Reported measurements

By experiment, one obtains for Mo (bcc, for Mo-Mo) a bond length of 2.72 Å.
Measurements on Al4.5Si1.5O9.75 (Pbam, 3/2-mullite, tetrahedral T*-O4, partly occupied site, average structure, for (Al,Si)-O) yield a bond length of 1.852 Å.
Measurements on LaBO3 (P21/m, high-temperature monoclinic, shortest, B-O(1), for B-O) yield a bond length of 1.32 Å.
By experiment, one obtains for CsAl(SO4)2(H2O)12 (water-sulfate bond with O...O 2.82 A, for O-H) a bond length of 0.94 Å.
Measurements on Bi3Mn4O12(NO3) (P3, powder, Bi(3)-O(3), short bonds, for Bi-O) yield a bond length of 2.12 Å.
Measurements on CuCl2(H2O)2 (bond to water oxygen, for Cu-O) yield a bond length of 1.925 Å.
Measurements on Pr (Fm-3m, ccp, for Pr-Pr, 298 K) yield a bond length of 3.632 Å.
By experiment, one obtains for Ca2CrO4Cl (Pbcm, orthorhombic, shorter of two Cr-O distances in distorted tetrahedron, for Cr-O) a bond length of 1.68 Å.
Measurements on GaRb3P2 (Pbca, terminal bond, for Ga-P) yield a bond length of 2.237 Å.
Measurements on CsCoF3 (M-F within face-sharing octahedra, for Co-F) yield a bond length of 2.061 Å.
By experiment, one obtains for MoS2 (P63/mmc, 2H, for Mo-S) a bond length of 2.4 Å.
Measurements on Li7PN4 (P-43n, powder, other of two P sites, for P-N) yield a bond length of 1.73 Å.